## SiC (ceramic, sintered, typical value)
Lab-measured results
Poisson's ratio: 0.16

## U (polycrystal, γ-extruded, 298 K)
Lab-measured results
Poisson's ratio: 0.21

## Fe
Lab-measured results
Poisson's ratio: 0.31

## Na0.62WO3 (cubic, Hill average from measured single-crystal constants, 508 K)
Lab-measured results
Poisson's ratio: 0.264